In the laboratory, KNbO3 (at the Curie temperature, 707 K) shows a spontaneous polarisation of 26 μC/cm².
According to lab measurements, LiCuVO4 (orthorhombic, magnetically induced, below ferroelectric transition) has a spontaneous polarisation of 0.003 μC/cm².
In the laboratory, Ba2NaNb5O15 (maximum value) shows a spontaneous polarisation of 40 μC/cm².
In the laboratory, LiNbO3 (R3c) shows a spontaneous polarisation of 71 μC/cm².
According to lab measurements, LiKSr4Nb10O30 (tungsten bronze type) has a spontaneous polarisation of 28 μC/cm².
In the laboratory, KH2PO4 (far below Curie point, along c) shows a spontaneous polarisation of 4.95 μC/cm².
According to lab measurements, KH2AsO4 (saturation value) has a spontaneous polarisation of 5 μC/cm².
In the laboratory, Sr0.5Ba0.5Nb2O6 (along polar axis, well below Curie temperature, along c) shows a spontaneous polarisation of 27 μC/cm².